compound, source, Curie temperature [K]
Mn2TiO4 (α), measured, 62